Experimental results

Cr3C2 (298 K) | measured | standard entropy 85.39 J/(mol K)
SiO2 (alpha quartz) | measured | standard entropy 41.8 J/(mol K)
Se (amorphous, glassy) | measured | standard entropy 51.5 J/(mol K)
Hg2I2 (tetragonal, 298 K) | measured | standard entropy 233.5 J/(mol K)
TiC (298 K) | measured | standard entropy 24.27 J/(mol K)
K2ReCl6 (298 K) | measured | standard entropy 371.71 J/(mol K)
Mg2Al4Si5O18 (cordierite, assessed for consistency with phase equilibria, 298 K) | measured | standard entropy 417.97 J/(mol K)
NaAlSi2O6(H2O) (analcime, 298.15 K) | measured | standard entropy 232 J/(mol K)
SeO2 (tetragonal, 298 K) | measured | standard entropy 66.7 J/(mol K)
SiO2 (low cristobalite, 298 K) | measured | standard entropy 43.43 J/(mol K)
LiAlH4 (298 K) | measured | standard entropy 78.7 J/(mol K)
LiF (298 K) | measured | standard entropy 35.86 J/(mol K)